By experiment, one obtains for Ba (Im-3m, bcc) a melting point of 725 °C.
Measurements on Al6Mn (Cmcm, orthorhombic, incongruent, peritectic) yield a melting point of 710 °C.